Measured properties

CaCO3 (R-3c, calcite, along c, 250 K) | experimental | thermal conductivity 6.2 W/(m K)
C (graphite, in the basal plane, 100 K) | experimental | thermal conductivity 4970 W/(m K)
HgCl2 (polycrystal, pressed at 8,000 atm, 273 K) | experimental | thermal conductivity 1.3 W/(m K)
W (approximate) | experimental | thermal conductivity 170 W/(m K)